Experimental results

Cu (annealed) by measurement -> Young's modulus 125 GPa
Ir (1273 K) by measurement -> Young's modulus 434 GPa
Si3N4 (typical value, dense material) by measurement -> Young's modulus 300 GPa
Mo (drawn metal fibre) by measurement -> Young's modulus 364 GPa
Si3N4 (ceramic, hot isostatically pressed, average of commercial grades) by measurement -> Young's modulus 310 GPa
Au (fcc, annealed at 1173 K, 293 K) by measurement -> Young's modulus 77.47 GPa
Bi2S2.52Se0.29Cl0.19 (polycrystal, orthorhombic, >90% dense, textured, 298 K) by measurement -> Young's modulus 43.9 GPa
Cr (polycrystal, bcc, swaged arc-cast electrolytic metal, recrystallized at 1200 C, 1073 K) by measurement -> Young's modulus 255 GPa